Zn0.6Fe2.4O4 (powder, spinel, relative to alpha-Fe at room temperature, tetrahedral A site, for Fe, 298 K) by measurement -> isomer shift 0.29 mm/s